Measured properties

## Fe1.49Al1.51O4 (Fd-3m, spinel, Néel N-type)
Measured results
magnetic order: ferrimagnetic

## CeCu2Sn2
Measured results
magnetic order: antiferromagnetic

## Mn2.8Fe0.2Si (Heusler type, commensurate)
Measured results
magnetic order: antiferromagnetic

## (NH4)Fe3(SO4)2(OH)6 (R-3m, jarosite)
Measured results
magnetic order: antiferromagnetic

## RhMnGe (C22 type)
Measured results
magnetic order: ferromagnetic

## Ce0.1La0.9Ru2Si2
Measured results
magnetic order: antiferromagnetic

## K2MnF4 (uniaxial (Ising))
Measured results
magnetic order: antiferromagnetic

## NiS (below the first-order transition)
Measured results
magnetic order: antiferromagnetic